- Tb3Ga5O12 (Ia-3d, (111) face, garnet): Vickers hardness (experimental) 1600 kgf/mm²
- TiN (film, wear-resistant coating): Vickers hardness (experimental) 2000 kgf/mm²
- Fe80P16C3B1 (amorphous, metallic glass): Vickers hardness (experimental) 835 kgf/mm²
- Pu0.35U0.65 (zeta): Vickers hardness (experimental) 450 kgf/mm²
- Ta0.803Mo0.197 (polycrystal, powder metallurgy wire, annealed at 2600 C): Vickers hardness (experimental) 330 kgf/mm²
- TaB2: Vickers hardness (experimental) 2500 kgf/mm²
- Ba8Au5.1Si40.9 (Pm-3n, clathrate-I): Vickers hardness (experimental) 700 kgf/mm²
- Ag (high purity, annealed): Vickers hardness (experimental) 35 kgf/mm²
- W (fully recrystallized bulk, 300 K): Vickers hardness (experimental) 351 kgf/mm²
- NbC (film, coating grown on AISI 1040 steel by thermo-reactive deposition, approximate value): Vickers hardness (experimental) 1792 kgf/mm²
- Cu3AsS4 (enargite, parallel to cleavage): Vickers hardness (experimental) 272 kgf/mm²
- Ti2N (film, 0.25 N load, 6.5 um film, low-pressure plasma deposition at 300 C): Vickers hardness (experimental) 2800 kgf/mm²